Measured properties

| compound | refractive index, measured |
|---|---|
| KAlSi3O8 (at 589 nm, orthoclase, greatest principal value) | 1.5227 |
| CsFe(SO4)2(H2O)12 (at 656 nm, alum, 293 to 297 K) | 1.4804 |
| CuCl (F-43m, at 589 nm, nantokite, synthetic) | 1.93 |
| Ca2Mg0.2Fe0.8Si2O7 (at 589 nm, melilite, in the basal plane) | 1.67 |
| TlIO3 (at 1064 nm, along c, 298 K) | 1.81 |
| Al2O3 (film, antireflection coating) | 1.6 |
| ZnS (at 1000 nm) | 2.292 |
| NaLaSiO4 (at 589 nm, least principal value) | 1.84 |
| CaF2 (at 8000 nm, 293 K) | 1.3499 |
| MgO (Fm-3m, cubic, average between LO phonon and gap (n infinity), 298 K) | 1.7 |
| Y3Al5O12 (YAG) | 1.83 |
| CaF2 (infrared optical material) | 1.4 |